According to lab measurements, SrF2 (nanocrystalline, from conductivity times T, for F) has an activation energy of ionic conduction of 0.88 eV.
In the laboratory, La10Si5.6Fe0.4O26.8 (P63/m, apatite, for O, 673 to 823 K) shows an activation energy of ionic conduction of 0.95 eV.
In the laboratory, CsBr (polycrystal, from fit of sigma, 613 to 893 K) shows an activation energy of ionic conduction of 1.15 eV.
According to lab measurements, LiN3 (powder, pressed powder, 363 to 443 K) has an activation energy of ionic conduction of 0.53 eV.
According to lab measurements, Li3Fe2(PO4)3 (ceramic, monoclinic β-Fe2(SO4)3 type, grain dc conduction, combustion synthesis with CA:EG, for Li) has an activation energy of ionic conduction of 0.88 eV.
In the laboratory, KCl (intrinsic, below the high-temperature slope change, for K) shows an activation energy of ionic conduction of 1.77 eV.
According to lab measurements, Y0.05Mo0.05Er0.20Bi0.70O1.575 (Fm-3m, ceramic, cubic fluorite, low-temperature range, for O, 723 to 873 K) has an activation energy of ionic conduction of 1.0474 eV.
In the laboratory, NaCl (extrinsic, minimum slope, nominally pure crystal, for Na) shows an activation energy of ionic conduction of 0.69 eV.
According to lab measurements, Th0.99Ca0.01O1.99 (ceramic, fluorite, total conductivity in air, above 1100 C, for O) has an activation energy of ionic conduction of 1.26 eV.
In the laboratory, Ag2HgI4 (powder, β, 295 to 308 K) shows an activation energy of ionic conduction of 0.65 eV.
According to lab measurements, Li7P2S8I (for Li) has an activation energy of ionic conduction of 0.31 eV.
In the laboratory, LiI (polycrystal, 303 to 423 K) shows an activation energy of ionic conduction of 0.36 eV.
In the laboratory, LiNbO3 (protonic, Li/Nb = 0.99, Fe-doped, for H) shows an activation energy of ionic conduction of 0.95 eV.
In the laboratory, SrBi2Nb2O9 (ceramic, approximate, attributed to oxygen vacancy motion, for O) shows an activation energy of ionic conduction of 0.9 eV.
According to lab measurements, H4Sb4O8(Si4O12)(H2O)6.5 (powder, protonic, pressed powder pellet equilibrated at 60% relative humidity, for H, 223 to 298 K) has an activation energy of ionic conduction of 0.61 eV.
In the laboratory, (ZrO2)0.92(Y2O3)0.08 (ceramic, from resistivity Arrhenius fit without T prefactor, below 500 C, for O) shows an activation energy of ionic conduction of 1.2 eV.
According to lab measurements, UO2(H2PO4)2(H2O)3 (for H) has an activation energy of ionic conduction of 0.48 eV.
In the laboratory, CaS (extrinsic, doped with 1% Y2S3, for Ca) shows an activation energy of ionic conduction of 0.45 eV.
In the laboratory, Li7P3S11 (glass-ceramic, for Li) shows an activation energy of ionic conduction of 0.19 eV.
According to lab measurements, AgAl11O17 (β-alumina, for Ag) has an activation energy of ionic conduction of 0.173 eV.
In the laboratory, LiF (extrinsic, low-temperature range) shows an activation energy of ionic conduction of 0.65 eV.
In the laboratory, Ce0.8Sm0.2O2 (ceramic, total conductivity, oxygen-deficient O2-delta, sol-gel, sintered at 1300 C, for O) shows an activation energy of ionic conduction of 0.87 eV.
In the laboratory, Na3.32Mg1.32Al20.68O34 (β''-alumina, typical Mg-stabilised composition, for Na) shows an activation energy of ionic conduction of 0.33 eV.
According to lab measurements, Ag2HgI4 (powder, β, pressed powder, 295 to 308 K) has an activation energy of ionic conduction of 0.65 eV.
In the laboratory, PbSnF4 (α', for F) shows an activation energy of ionic conduction of 0.42 eV.
According to lab measurements, KAl2(AlSi3O10)(OH)2 (muscovite, extrinsic) has an activation energy of ionic conduction of 0.75 eV.
According to lab measurements, Y0.15Mo0.05Er0.05Bi0.75O1.575 (Fm-3m, ceramic, cubic fluorite, low-temperature range, for O, 723 to 873 K) has an activation energy of ionic conduction of 1.3956 eV.
According to lab measurements, Ag2S (mixed conductor, conductivity listed at 200 C, for Ag) has an activation energy of ionic conduction of 0.1 eV.
In the laboratory, NaCl (intrinsic, vacancy contribution, for Cl) shows an activation energy of ionic conduction of 1.98 eV.
According to lab measurements, KH2PO4 (proton vacancy motion, approximate value, for H) has an activation energy of ionic conduction of 0.54 eV.
According to lab measurements, CeO1.9 (fluorite, Arrhenius energy for anion transport, for O, 873 to 1373 K) has an activation energy of ionic conduction of 0.25 eV.
According to lab measurements, KH2PO4 (undoped, above 180 C, for H) has an activation energy of ionic conduction of 0.99 eV.